{"formula": "Rh2MnSn (Fm-3m, L2_1, per formula unit, one Mn, for Mn)", "source": "measured", "effective paramagnetic moment [μB]": 4.2}
{"formula": "K2TcI6 (for Tc)", "source": "measured", "effective paramagnetic moment [μB]": 4.1}